Laboratory data

BiAsO4 (at 589 nm, monoclinic, middle principal value) by measurement -> refractive index 2.15
Ge (at 1e+06 nm, at 300 GHz, partly sample-dependent) by measurement -> refractive index 3.99
Te (at 586 nm, in the basal plane) by measurement -> refractive index 5.49
Ca5(PO4)3(OH) (at 589 nm, hydroxylapatite, natural mineral, Holly Springs, in the basal plane) by measurement -> refractive index 1.651